In the laboratory, CoN (F-43m, zinc blende) shows a unit cell of a = 4.28 Å. In the laboratory, Mo shows a unit cell of a = 3.14 Å. According to lab measurements, CsFeVF6 (cubic) has a unit cell of a = 10.48 Å. In the laboratory, La1.7Sr1.3Cu2O6 (powder) shows a unit cell of a = 3.85 Å, c = 20.102 Å. In the laboratory, CuCrO2 (powder, mcconnellite, electric kiln fired) shows a unit cell of a = 2.968 Å, c = 17.002 Å. In the laboratory, K2NiF4 (I4/mmm, K2NiF4 type) shows a unit cell of a = 4.013 Å, c = 13.088 Å. According to lab measurements, SrNaPO4 (P-3m1) has a unit cell of a = 5.49 Å, c = 7.37 Å. According to lab measurements, Y2WO6 has a unit cell of a = 11.35 Å, b = 5.333 Å, c = 7.589 Å. In the laboratory, Cd10(PO4)6Cl2 (apatite) shows a unit cell of c = 6.46 Å. In the laboratory, Cu0.92Ti2S4 (Fd-3m, spinel) shows a unit cell of a = 9.985 Å. In the laboratory, ZnS (β) shows a unit cell of a = 5.406 Å. In the laboratory, NiF2 (high-pressure orthorhombic (I)) shows a unit cell of c = 3.065 Å. According to lab measurements, Ca3Al7(SiO4)3(PO4)4(OH)3(H2O)16.5 (P6/mmm, perhamite) has a unit cell of a = 7.022 Å, c = 20.182 Å. According to lab measurements, NaZr2(PO4)3 (R-3c, rhombohedral) has a unit cell of a = 8.804 Å, c = 22.759 Å. According to lab measurements, CoSi2 (cubic) has a unit cell of a = 5.37 Å. In the laboratory, TaN (P6/mmm, hexagonal) shows a unit cell of a = 5.192 Å, c = 2.908 Å. According to lab measurements, SiO2 (P41212, keatite) has a unit cell of a = 7.456 Å, c = 8.604 Å. In the laboratory, SiO2 (α-tridymite, variable superstructure, multiple of 4.07 A) shows a unit cell of c = 40.78 Å. According to lab measurements, NH4Cl (CsCl type) has a unit cell of a = 3.874 Å. According to lab measurements, FePO4 (P3121, berlinite type) has a unit cell of a = 5.036 Å, c = 11.255 Å. In the laboratory, W2C (orthorhombic) shows a unit cell of a = 4.721 Å, b = 6.03 Å, c = 5.18 Å. In the laboratory, AlP (grown from gallium solution) shows a unit cell of a = 5.462 Å. According to lab measurements, BaCrO3 (P63/mmc, 4H) has a unit cell of a = 5.66 Å, c = 9.357 Å. According to lab measurements, RhAs3 (Im-3, skutterudite) has a unit cell of a = 8.445 Å. According to lab measurements, Se(CN)2 (orthorhombic) has a unit cell of a = 8.71 Å, b = 6.98 Å, c = 13.41 Å. According to lab measurements, NdAu1.25Ga2.75 (I4/mmm, BaAl4 type) has a unit cell of a = 4.287 Å, c = 10.748 Å. According to lab measurements, Nb3Ga (Pm-3n, A15) has a unit cell of a = 5.176 Å. According to lab measurements, Mo6Br12(H2O)2 (I4/m, tetragonal) has a unit cell of a = 9.437 Å, c = 11.729 Å. According to lab measurements, Co3(NH3)8(OH)2(NO2)2(CN)2(ClO4)3(NaClO4)(H2O)2 has a unit cell of a = 14.114 Å, b = 7.864 Å, c = 14.843 Å. In the laboratory, Bi2Ca8(VO4)6O2 (P63, apatite) shows a unit cell of a = 9.819 Å, c = 7.033 Å. In the laboratory, Sn2P2Se6 (monoclinic) shows a unit cell of a = 6.82 Å. In the laboratory, Xe (Fm-3m, fcc, low temperature) shows a unit cell of a = 6.132 Å.